formula & method & band gap [eV] \\
\hline
TiO2 (approximate, 298 K) & experiment & 3.2 \\
GaAs0.6P0.4 (direct) & experiment & 1.9 \\